Laboratory data

Researchers measured Bi12SiO20 (at 510 nm, r41, clamped) and found that its Pockels coefficient is 3.7 pm/V.

When GaAs (at 900 nm, r41) is measured, the Pockels coefficient is 1.2 pm/V.

Researchers measured KNbO3 (orthorhombic perovskite, mm2, r13) and found that its Pockels coefficient is 28 pm/V.

When BaTiO3 (at 546 nm, tetragonal, r51, low frequency (unclamped)) is measured, the Pockels coefficient is 1640 pm/V.

Researchers measured ZnS (at 400 nm, r41, unclamped) and found that its Pockels coefficient is 1.2 pm/V.

Researchers measured GaAs (cubic -43m, r41, clamped) and found that its Pockels coefficient is 1.2 pm/V.

Researchers measured KNbO3 (orthorhombic, r23, unclamped) and found that its Pockels coefficient is 6 pm/V.

When LiNbO3 (at 630 nm, r51) is measured, the Pockels coefficient is 32 pm/V.

Researchers measured LiNbO3 (at 633 nm, r51, clamped, modulation 1 MHz to 1 THz) and found that its Pockels coefficient is 28 pm/V.

When Bi12GeO20 (at 630 nm, r41, unclamped) is measured, the Pockels coefficient is 3.4 pm/V.

When LiNbO3 (at 632.8 nm, r51 = r42, clamped) is measured, the Pockels coefficient is 28 pm/V.

Researchers measured ZnSe (at 633 nm, cubic, r41, unclamped (low frequency)) and found that its Pockels coefficient is 2 pm/V.